| Compound | Bandgap (eV) |
|---|---|
| Zn4B6O13 | 5.8 |
| CeCo3B2 | 0 |
| Re7B3 | 0 |
| tricobalt boride (Co3B) | 0 |